Some typical values of the band-gap energy are 0.9 eV for SnSe and 2.49 eV for Ba2SnSe3F2.